Measured properties

According to lab measurements, Mo (from heat capacity at T near half the Debye temperature, calorimetric) has a Debye temperature of 375 K.

In the laboratory, K (from heat capacity near T = half theta, calorimetric) shows a Debye temperature of 100 K.

According to lab measurements, Fe (approximate value) has a Debye temperature of 420 K.

In the laboratory, Ba8Pt2.7Ge41.7 (type-I clathrate, from thermal conductivity) shows a Debye temperature of 230 K.

In the laboratory, Ir (Fm-3m, fcc, from specific heat between θ/2 and θ, calorimetric) shows a Debye temperature of 290 K.

According to lab measurements, Hg (solid, from specific heat at very low temperatures, calorimetric) has a Debye temperature of 72 K.

In the laboratory, PrRu4Sb12 (filled skutterudite, calorimetric) shows a Debye temperature of 232 K.

According to lab measurements, Al (Fm-3m, fcc) has a Debye temperature of 428 K.